Table 5. Band gap of some solids
Material	$E_g$ (eV)
copper thiochromite	0
Pb2GeS4	2.29